formula & method & zone-centre LO phonon [THz] \\
\hline
GaAs (n-type, approximate) & experiment & 8.7 \\